Q: What density has been measured for Mn2SiO4 (orthorhombic, 298 K)?
A: 4.1 g/cm³.

Q: What density has been measured for NaCaB5O6(OH)6(H2O)5 (ulexite)?
A: 2 g/cm³.